compound	optical gap (measured) [eV]
La0.01Co0.01Na0.99Nb0.99O3 (Pbcm, powder, orthorhombic Pbcm, direct, nominal composition, UV-visible absorption)	2.7
CuInSe2 (film, polycrystalline, slightly Cu-poor, Cu/(In+Ga) 0.8-0.9)	1.0
CoP3 (Im-3, skutterudite, optical measurements)	0.5
BN (amorphous, film, approximate, glassy CVD film, UV absorption edge)	3.8
Si (amorphous, film, hydrogenated a-Si:H, undoped, sputtered, annealed, photoconductivity spectroscopy, 298 K)	1.7
MoO3 (film, orthorhombic, direct Tauc plot, UV-visible absorption)	3.3
TiO2 (I41/amd, powder, anatase, undoped, sonochemical, diffuse reflectance)	3.2
Hg0.835Cd0.165Te (degenerate n-type, Burstein-Moss shifted, effective donors 4e16 cm-3, infrared transmission, 300 K)	0.1
C (amorphous, film, ta-C, E04 gap, undoped tetrahedral amorphous carbon, optical absorption)	2.3
Na4C60 (fcc monomeric, optical conductivity)	0.2
SnO (film, printed 2D film about 4.4 nm thick, optical absorption)	3.1
BiOBr0.2I0.8 (powder, tetragonal, indirect, nanosheets about 15 nm thick, UV-Vis diffuse reflectance, 298 K)	1.9
CdS (film, as-deposited sputtered film, absorption edge near 512 nm, optical transmittance, 298 K)	2.4
CdAs2 (tetragonal, along c, 0 K)	1.0
HfO2 (amorphous, film, photocurrent threshold of anodic passive film on Hf, unimplanted, photocurrent spectroscopy)	5.1
GaN (film, as-grown 2 um epilayer on sapphire, sample RE48U, optical transmission)	3.4